Laboratory data

- Y2WO6 (monoclinic): unit cell (experimental) a = 5.505 Å, b = 16 Å, c = 5.056 Å
- BH3NH3 (I4mm, tetragonal): unit cell (experimental) a = 5.26 Å, c = 5.05 Å
- VSe (P63/mmc, NiAs type): unit cell (experimental) a = 3.58 Å, c = 5.98 Å
- WP (MnP type): unit cell (experimental) a = 6.223 Å, b = 5.726 Å, c = 3.238 Å
- Zr0.85Ce0.15O2 (tetragonal, mixed oxides, hydrothermally treated at 1400 C): unit cell (experimental) a = 5.141 Å, c = 5.233 Å
- WO3 (orthorhombic): unit cell (experimental) a = 7.295 Å, b = 7.495 Å, c = 3.828 Å
- Sm2SnS5 (orthorhombic): unit cell (experimental) b = 7.773 Å
- TbMn2 (Fd-3m, MgCu2 type (C15)): unit cell (experimental) a = 7.648 Å